{"formula": "Ho (enthalpy of atomization at 300 K, 300 K)", "source": "lab-measured", "cohesive energy [kcal/mol]": 70}